{"formula": "SiC (P63mc, 1.2e+16 carriers per cm³, 4H, p-type, with Au, 300 K)", "source": "experimental", "Schottky barrier for holes [eV]": 1.5}
{"formula": "SiC (P63mc, (0001) face, 4H, p-type, contact annealed at 300 C, with Ni)", "source": "experimental", "Schottky barrier for holes [eV]": 1.4}
{"formula": "Si (interface Fermi level above valence-band maximum, with Au)", "source": "experimental", "Schottky barrier for holes [eV]": 0.32}
{"formula": "Zn3P2 (1e+17 carriers per cm³, with Al, 300 K)", "source": "experimental", "Schottky barrier for holes [eV]": 0.75}
{"formula": "Si (amorphous, film, a-Si:H, hydrogenated amorphous Si, p-type, no intentional insulating layer, with Sc)", "source": "experimental", "Schottky barrier for holes [eV]": 0.97}
{"formula": "SiC (4H, Al-implanted p-type, 1e20 cm-3, annealed ohmic contact, thermionic field emission analysis, with Ni2Si)", "source": "experimental", "Schottky barrier for holes [eV]": 0.75}
{"formula": "GaP (p-type, with Au)", "source": "experimental", "Schottky barrier for holes [eV]": 0.75}
{"formula": "Si (p-type, sputtered TiN, after vacuum annealing at 600 C, with TiN)", "source": "experimental", "Schottky barrier for holes [eV]": 0.55}
{"formula": "ZnTe (p-type, with Au)", "source": "experimental", "Schottky barrier for holes [eV]": 0.57}
{"formula": "Si ((111) face, p-type, substrate heated during metal deposition, with Au)", "source": "experimental", "Schottky barrier for holes [eV]": 0.34}
{"formula": "Si ((111) face, p-type, type B 1x1 interface, with CoSi2)", "source": "experimental", "Schottky barrier for holes [eV]": 0.45}
{"formula": "ZnSe (p-type, with Au)", "source": "experimental", "Schottky barrier for holes [eV]": 1.2}